Reported measurements

compound, source, resistivity [μΩ cm]
Fe0.942Si0.058 (3 wt% Si), experimental, 47
Pu (293 K), experimental, 143